Laboratory data

- FeSb2O4: Néel temperature (measured) 46 K
- YbMnO3 (P63cm, hexagonal, Yb sublattice ordering, approximate, 100 Oe dc field along c): Néel temperature (measured) 3.5 K